Measured properties

composition, source, refractive index
"Nb0.5Ti0.5 (at 2000 nm, not annealed)", experimental, 4.05
"MgSiO3 (at 589 nm, monoclinic, single value for anisotropic crystal)", experimental, 1.66
"CaMgB6O11(H2O)11 (C2/c, at 589 nm, inderborite, middle principal value)", experimental, 1.512
"CaAl2Si4O12(H2O)4 (at 589 nm, laumontite, least principal value)", experimental, 1.51
"Fe(UO2)2(AsO4)2(H2O)8 (at 589 nm, metakahlerite, middle principal value)", experimental, 1.641
"Fe (at 150 nm, 298 K)", experimental, 0.94
"MnO(OH) (at 671 nm, manganite, middle principal value)", experimental, 2.24
"Sb (film, at 11000 nm)", experimental, 5.1
Cu (at 326.25 nm), experimental, 1.34
"BaCl2(H2O)2 (P21/c, at 589 nm, monoclinic, greatest principal value)", experimental, 1.66
InP (at 1550 nm), experimental, 3.2
"NaMnPO4 (Pnma, at 589 nm, natrophilite, olivine type, natural mineral, middle principal value)", experimental, 1.674
InSb (at 785 nm), experimental, 4.534
"CaCO3 (R-3c, at 656.3 nm, calcite, relative to air, in the basal plane, 298 K)", experimental, 1.6545
"Na2SO3 (at 589 nm, hexagonal, anisotropic crystal)", experimental, 1.565
"CuFe4(SO4)6(OH)2(H2O)20 (at 589 nm, cuprocopiapite)", experimental, 1.575
MgO (nominal over transparency range), experimental, 1.72
"RbIn(SO4)2(H2O)12 (at 718 nm, alum, relative to air, 276 to 286 K)", experimental, 1.4594
"Na6(SO4)2(CO3) (at 589 nm, burkeite)", experimental, 1.488
"Be3Al2Si6O18 (P6/mcc, at 589 nm, beryl, Linde hydrothermal synthetic emerald, Cr-doped, along c)", experimental, 1.571
"Na(UO2)(PO4)(H2O)4 (P4/nmm, at 589 nm, sodium autunite, along c)", experimental, 1.559
"Mg2SiO4 (at 589 nm, olivine, middle principal value)", experimental, 1.65
"Ta2O5 (amorphous, film, at 630 nm, annealed at 500 C)", experimental, 1.98
"TiO2 (film, at 600 nm, substrate at 250 C)", experimental, 2.32
"MnFe2(PO4)2(OH)2(H2O)8 (at 589 nm, laueite, middle principal value)", experimental, 1.658
"CaTiSiO5 (at 589 nm, titanite, natural gem, Madagascar, least principal value)", experimental, 1.91
"PbNb4O11 (at 632.8 nm, middle principal value)", experimental, 2.3667
"FeOOH (at 589 nm, goethite, middle principal value)", experimental, 2.394
"La(Ag(CN)2)3(H2O)3 (at 589 nm, least principal value)", experimental, 1.66
CsF (at 390 nm), experimental, 1.48
"TiO2 (amorphous, film, at 546 nm, anodic film)", experimental, 2.4
"KF(H2O)2 (Pmc21, at 589 nm, orthorhombic, greatest principal value)", experimental, 1.363